Fe5C2 (χ, monoclinic) was studied experimentally, and its monoclinic angle β equals 97.74 °.